Measured properties

According to lab measurements, HgTe (F-43m, zinc blende, Hall, 300 K) has an electron mobility of 30000 cm²/(V s).
In the laboratory, InP (cubic, 300 K) shows an electron mobility of 4600 cm²/(V s).
According to lab measurements, Si (film, n-type evaporated film, annealed above 1000 C, approximate, 298 K) has an electron mobility of 120 cm²/(V s).
According to lab measurements, InP (semi-insulating, Fe-doped, as-grown LEC, Hall) has an electron mobility of 2845 cm²/(V s).
According to lab measurements, GaAs (7e+16 carriers per cm³, n-type, undoped, 300 K) has an electron mobility of 4200 cm²/(V s).
In the laboratory, Se (trigonal) shows an electron mobility of 1 cm²/(V s).
According to lab measurements, CdTe (F-43m, film, sphalerite, epitaxial layer, 298 K) has an electron mobility of 600 cm²/(V s).
In the laboratory, Hg0.776Cd0.224Te (6e+13 carriers per cm³, n-type, 77 K) shows an electron mobility of 120000 cm²/(V s).
According to lab measurements, ZnO (P63mc, film, 1e+20 carriers per cm³, wurtzite, undoped, as-deposited, sputtered in Ar-H2 near 75 C, approximate) has an electron mobility of 8 cm²/(V s).
According to lab measurements, CdAs2 (5e+14 carriers per cm³, tetragonal, n-type, approximate, along a, Hall, 297 K) has an electron mobility of 100 cm²/(V s).
According to lab measurements, Se (amorphous, film, drift) has an electron mobility of 0.0049 cm²/(V s).
In the laboratory, InN (film, 2.4e+18 carriers per cm³, In-polar MBE epilayer, high dislocation density, (102) XRD FWHM 2200 arcsec, Hall) shows an electron mobility of 1000 cm²/(V s).
According to lab measurements, Ga0.94In0.06Sb (4.7e+17 carriers per cm³, 300 K) has an electron mobility of 2930 cm²/(V s).
In the laboratory, GaAs (typical value, depends on purity, 298 K) shows an electron mobility of 8500 cm²/(V s).
According to lab measurements, GaAs (high purity, lattice-scattering limited, 300 K) has an electron mobility of 8500 cm²/(V s).
According to lab measurements, CdSe (n-type) has an electron mobility of 600 cm²/(V s).
According to lab measurements, SiC (P63mc, 4H, n-type, N-doped, annealed at 2300 C, 300 K) has an electron mobility of 700 cm²/(V s).
In the laboratory, ZnO (film, 1.4e+20 carriers per cm³, n-type, phosphorus-implanted, annealed at 750 C, Hall, 298 K) shows an electron mobility of 12.44 cm²/(V s).
According to lab measurements, ZnO (P63mc, film, 3.3e+17 carriers per cm³, wurtzite, n-type, undoped, as-grown at 450 C by MOCVD) has an electron mobility of 21.4 cm²/(V s).
According to lab measurements, SiC (P63mc, film, 6H, high-purity epilayer, from cyclotron resonance, in the basal plane, 6 K) has an electron mobility of 110000 cm²/(V s).
According to lab measurements, ZnO (1e+14 carriers per cm³, bulk, weakly n-type, Li about 3e16 cm-3, approximate, 298 K) has an electron mobility of 150 cm²/(V s).
According to lab measurements, ZnO (film, 1.1e+17 carriers per cm³, n-type, annealed at 750 C in oxygen, in the basal plane, Hall, 300 K) has an electron mobility of 18.3 cm²/(V s).
According to lab measurements, GaAs (film, 6.1e+18 carriers per cm³, n-type, Se-doped, cycled OMVPE growth, Hall) has an electron mobility of 915 cm²/(V s).
In the laboratory, Al0.32Ga0.68As shows an electron mobility of 3000 cm²/(V s).